Another example is YbFO, with a band gap of approximately 2.1 eV. It takes around 1.0 eV to lift an electron across the band gap of YTiO₃.